Laboratory data

formula & method & heat of adsorption [kcal/mol] \\
\hline
Mo (film, initial value, falls with coverage, for O2, 298 K) & experiment & 192 \\
Ni (film, initial heat, low coverage, evaporated film, for O2) & experiment & 107 \\
Rh (initial heat, low coverage, for H2) & experiment & 28 \\
Cr2O3 (initial heat, reduced surface, for O2, 90 K) & experiment & 25 \\
Co (film, initial heat, low coverage, evaporated film, for CO) & experiment & 47 \\
C (powder, graphite, graphitized carbon black (Sterling MT), for n-C8H18) & experiment & 13 \\
Mn (film, initial value, for CO, 273 K) & experiment & 78 \\
Pt (Fm-3m, (111) face, fcc, for H) & experiment & 60 \\
Co (film, evaporated film, initial heat, for O2, 298 K) & experiment & 100 \\
Pd (integral heat, almost independent of coverage, for CO) & experiment & 40 \\
W ((100) face, desorption energy, dilute adlayer, for Ba) & experiment & 87 \\
Ni0.95Cu0.05 (powder, initial heat, 5 per cent Cu, for H2) & experiment & 15 \\
Mo (metal-atom bond strength, relative to free gas atom, for N) & experiment & 155 \\
Ru ((0001) face, for CH4) & experiment & 4.3 \\
Ni ((111) face, low coverage, per adsorbed atom, for C) & experiment & 171 \\
Fe (film, chemisorption, low coverage, for H2, 298 K) & experiment & 32 \\
W (film, constant with coverage, immobile layer, for O2, 296 K) & experiment & 190 \\
CoCl2 (zero surface coverage, for 3-chloropentane, 323 to 353 K) & experiment & 8.6 \\
Cu2O (chemisorption, low coverage, surface pre-reduced in hydrogen, for O2, 298 K) & experiment & 55 \\
W ((110) face, β2 state, for H2, 78 K) & experiment & 33 \\
Ni (film, chemisorption, low coverage, for C2H2, 298 K) & experiment & 67 \\
W (desorption energy, for CO) & experiment & 90 \\
C (powder, graphite, graphitized carbon black, isosteric heat, for cis-hept-2-ene) & experiment & 10 \\
C (graphite, graphitized carbon black, initial differential heat, approximate, for thiophene) & experiment & 9 \\
W (desorption energy, dilute adlayer, for O) & experiment & 147 \\
Pd ((100) face, initial, zero coverage, for CO) & experiment & 36 \\
Pt (Fm-3m, (111) face, fcc, for O) & experiment & 85 \\
C (powder, graphite, isosteric heat, zero-coverage limit, graphitized carbon black, for D2, 114 K) & experiment & 1.3 \\
Rh (film, zero coverage, evaporated film, for H2) & experiment & 26 \\
Pt ((111) face, bond energy per adsorbed atom, for N) & experiment & 127 \\
Co (film, initial value, for CO, 273 K) & experiment & 47 \\
Pt (catalyst, initial differential heat, for SO2, 273 to 293 K) & experiment & 37 \\